[measured] Bi5TiNbWO15 (I4/mmm, Aurivillius m=1.5, tetragonal): unit cell = a = 3.832 Å, c = 20.97 Å
[measured] Ti0.25Fe0.75OF (P42/mnm, rutile): unit cell = a = 4.662 Å, c = 3.045 Å
[measured] TmVO3 (orthorhombic): unit cell = a = 5.237 Å, b = 5.573 Å, c = 7.545 Å
[measured] FeCO3 (R-3c, G0_1 type): unit cell = a = 4.68 Å, c = 15.36 Å